In the laboratory, Y3Al5O12 (ceramic, 873 K) shows a thermal conductivity of 0.046 W/(cm K).
In the laboratory, SiC (4H) shows a thermal conductivity of 4.56 W/(cm K).
According to lab measurements, Si (polycrystal, bulk, n-type, resistivity about 0.26 mohm cm, 300 K) has a thermal conductivity of 0.41 W/(cm K).
In the laboratory, CaF2 (lattice part, 77 K) shows a thermal conductivity of 0.39 W/(cm K).
According to lab measurements, Ag (high-purity, 1000 K) has a thermal conductivity of 3.79 W/(cm K).
According to lab measurements, Ca5(PO4)3(OH) (P63/m, hydroxyapatite) has a thermal conductivity of 0.01 W/(cm K).
In the laboratory, ZrSiO4 (ceramic, zircon, 1273 K) shows a thermal conductivity of 0.035 W/(cm K).
According to lab measurements, SiC has a thermal conductivity of 4.56 W/(cm K).
In the laboratory, YAlO3 (Pnma) shows a thermal conductivity of 0.11 W/(cm K).
According to lab measurements, TiO2 (P42/mnm, rutile, recommended value, 99.997% pure, along c, 100 K) has a thermal conductivity of 0.235 W/(cm K).
In the laboratory, Zr (purity at least 99.9%, 1000 K) shows a thermal conductivity of 0.237 W/(cm K).
According to lab measurements, KH2PO4 (along c, 90 K) has a thermal conductivity of 0.045 W/(cm K).
According to lab measurements, Na0.804WO3 (first run, along [100], 381 K) has a thermal conductivity of 0.158 W/(cm K).
According to lab measurements, Nb (1000 K) has a thermal conductivity of 0.644 W/(cm K).
According to lab measurements, Ag (fcc, 298 K) has a thermal conductivity of 4.29 W/(cm K).
In the laboratory, Fe (99.998+% pure, 100 K) shows a thermal conductivity of 1.32 W/(cm K).
In the laboratory, W (Im-3m, bcc, 500 K) shows a thermal conductivity of 1.46 W/(cm K).
According to lab measurements, Bi0.6Sb1.4Te3 (p-type) has a thermal conductivity of 0.0148 W/(cm K).
In the laboratory, SiC (polycrystal, sublimed, coarse grained, 298 K) shows a thermal conductivity of 1.1 W/(cm K).
In the laboratory, Al (99.7% purity, 4.2 K) shows a thermal conductivity of 0.57 W/(cm K).